Values from experiment

Researchers measured CaCO3 (R-3c, at 1229 nm, calcite, along c) and found that its refractive index is 1.479.

When AgCl (Fm-3m, at 589 nm, rock salt) is measured, the refractive index is 2.061.

Researchers measured SiO2 (at 200 nm, α-quartz) and found that its refractive index is 1.65.

Researchers measured Rb0.52K0.48AlSi3O8 (at 589 nm, feldspar, mean index) and found that its refractive index is 1.524.